In the laboratory, CaSiO3 (at 589 nm, wollastonite (β)) shows a refractive index of 1.61.
In the laboratory, (NH4)2Co(SO4)2(H2O)6 (at 486 nm, greatest principal value) shows a refractive index of 1.509.